In the laboratory, Sb (heat of atomization at 298 K, 298 K) shows a cohesive energy of 62 kcal/mol.